Values from experiment

compound & method & magnetic order \\
\hline
Pr0.65Sr0.33Ca0.02MnO3 (Pnma, polycrystal, orthorhombic perovskite) & experiment & ferromagnetic \\
Li2Ni(WO4)2 & experiment & antiferromagnetic \\
CoPt3 (fcc, atomically disordered) & experiment & ferromagnetic \\
CuFe2O4 (tetragonal) & experiment & ferrimagnetic \\
YVO3 (perovskite, canted) & experiment & antiferromagnetic \\
CuFeO2 (delafossite, collinear four-sublattice order below 11 K at zero field) & experiment & antiferromagnetic \\
In0.98Mn0.02Sb (film) & experiment & ferromagnetic \\
EuErCuSe3 (Cmcm, KZrCuS3 type) & experiment & ferrimagnetic \\
CrSBr (ferromagnetic layers coupled antiferromagnetically along c) & experiment & antiferromagnetic \\
NdMn2 (P63/mmc, powder, C14 Laves) & experiment & antiferromagnetic \\
TmNi2B2C (I4/mmm) & experiment & antiferromagnetic \\
CePdIn (P-62m, ZrNiAl type) & experiment & antiferromagnetic \\
CoZnTiO4 (spinel) & experiment & antiferromagnetic \\
Pd3Mn (tetragonal Al3Zr type, ordered alloy) & experiment & antiferromagnetic \\
K2CuF4 (layered perovskite) & experiment & ferromagnetic \\
CuFeO2 (delafosite) & experiment & antiferromagnetic \\
BaFeF4 & experiment & antiferromagnetic \\
BaFe2As2 (stripe-type, Fe moments in ab-plane) & experiment & antiferromagnetic \\
Mn3Ge (hexagonal, triangular) & experiment & antiferromagnetic \\
HoVO4 (I41/amd, zircon, hyperfine-enhanced nuclear spin order) & experiment & antiferromagnetic \\
V4O7 & experiment & antiferromagnetic \\
NaFeF4 & experiment & antiferromagnetic \\
Lu2Mn3Si5 (P4/mnc, polycrystal, Sc2Fe3Si5 type) & experiment & ferrimagnetic \\
CuFeS2 (chalcopyrite, tetragonal) & experiment & antiferromagnetic \\